Laboratory data

- Fe (α): spin-wave stiffness (lab-measured) 310 meV Å²
- (Fe0.50Ni0.50)75P16B6Al3 (amorphous): spin-wave stiffness (lab-measured) 91 meV Å²
- Fe89Ni1Zr10 (amorphous): spin-wave stiffness (lab-measured) 30 meV Å²
- Co (hcp, 298 K): spin-wave stiffness (lab-measured) 500 meV Å²